Experimental results

[experimental] CeO2: work function = 3.2 eV
[experimental] W (polycrystal, foil): work function = 4.51 eV